Laboratory data

TiO2 (film, sol-gel, annealed below 150 C, not fully crystalline) | experimental | electron affinity 3.9 eV
Xe (solid) | experimental | electron affinity 0.5 eV
BaS (cubic, 800 K) | experimental | electron affinity 0.84 eV
Si | experimental | electron affinity 4.12 eV
InAs (300 K) | experimental | electron affinity 4.9 eV
K3Sb (cubic, p-type photocathode) | experimental | electron affinity 0.9 eV
Al2O3 | experimental | electron affinity 1 eV
Na3Sb (hexagonal, n-type) | experimental | electron affinity 2.5 eV
C (Fd-3m, diamond, 300 K) | experimental | electron affinity 0.3 eV
Cs3Sb (film, 298 K) | experimental | electron affinity 0.45 eV
CdSe (approximate value) | experimental | electron affinity 4.95 eV
Sb2Se3 (film) | experimental | electron affinity 4.2 eV
GaN ((0001) face, p-type, some C and O residue, 298 K) | experimental | electron affinity 4 eV
InAs (zincblende, 300 K) | experimental | electron affinity 4.9 eV
Cs3Sb (Fm-3m, film, DO3, approximate, p-type photocathode layer with excess Sb) | experimental | electron affinity 0.45 eV
BaO | experimental | electron affinity 1 eV
InP | experimental | electron affinity 4.35 eV